Values from experiment

Task: give the experimental result for KHF2.
Answer: standard entropy 105 J/(mol K)

Q: What standard entropy has been measured for MnSiF6(H2O)6 (high-temperature form, 298.15 K)?
A: 455.2 J/(mol K).

Q: What standard entropy has been measured for NaPO3 (rhombic, 298 K)?
A: 96 J/(mol K).

Task: give the experimental result for K2SO4 (Pnma, α (arcanite), orthorhombic, 298.15 K).
Answer: standard entropy 175.54 J/(mol K)

Task: give the experimental result for Ag (298 K).
Answer: standard entropy 42.65 J/(mol K)

Q: What standard entropy has been measured for Mg2P2O7 (α, 298 K)?
A: 154.8 J/(mol K).

Q: What standard entropy has been measured for P (α, white, 298 K)?
A: 41.05 J/(mol K).

Q: What standard entropy has been measured for MgCl2(H2O)6 (monoclinic)?
A: 366 J/(mol K).

Task: give the experimental result for NbI5 (298 K).
Answer: standard entropy 343.09 J/(mol K)

Task: give the experimental result for Yb (β, 298 K).
Answer: standard entropy 59.8 J/(mol K)

Q: What standard entropy has been measured for PbI2 (298 K)?
A: 176.7 J/(mol K).

Q: What standard entropy has been measured for PbO (massicot (yellow), 298.15 K)?
A: 68.7 J/(mol K).

Q: What standard entropy has been measured for Al3Ti (γ, 298 K)?
A: 94.6 J/(mol K).

Task: give the experimental result for VCl3 (AsI3 type, 298 K).
Answer: standard entropy 131 J/(mol K)

Task: give the experimental result for Ag2CO3 (298 K).
Answer: standard entropy 167.36 J/(mol K)

Q: What standard entropy has been measured for Ga2S3 (298 K)?
A: 142.3 J/(mol K).